Measured properties

SrSO4 by measurement -> melting point 1923 K